Researchers measured Pt (Fm-3m, fcc) and found that its density is 21.48 g/cm³.

Researchers measured ScMnSi (P-62m, Fe2P type, X-ray density) and found that its density is 4.44 g/cm³.

Researchers measured Pr (dhcp) and found that its density is 6.77 g/cm³.

Researchers measured K2Cr2O7 and found that its density is 2.684 g/cm³.

Researchers measured ZrO2 (cubic, theoretical (fully dense)) and found that its density is 6.09 g/cm³.

When V6Ga0.87Sb1.13 (cubic, calculated from X-ray cell) is measured, the density is 7.127 g/cm³.

When Al0.5CoCrCuFeNi (fcc) is measured, the density is 7.9 g/cm³.

When MgI2(H2O)8 (orthorhombic, 298 K) is measured, the density is 2.1 g/cm³.

Researchers measured MoSi2 and found that its density is 6.27 g/cm³.

When Mg3MnH7 is measured, the density is 2.3 g/cm³.

When K2FeCl5(H2O) (erythrosiderite) is measured, the density is 2.4 g/cm³.

Researchers measured SiO2 (silica-ZSM-12, guest-free microporous framework) and found that its density is 1.907 g/cm³.

Researchers measured FeO(OH) (goethite, specific gravity) and found that its density is 4.28 g/cm³.

Researchers measured Mg1.8Fe0.2SiO4 (olivine, 1500 K) and found that its density is 3.212 g/cm³.

When Pb5(PO4)3Cl (pyromorphite) is measured, the density is 7.1 g/cm³.

Researchers measured Sn (I41/amd, β (white tin), tetragonal, 293 K) and found that its density is 7.3 g/cm³.